((UO2)(OH)(NO3))2(H2O)4 by measurement -> unit cell a = 8.622 Å, b = 8.628 Å, c = 10.393 Å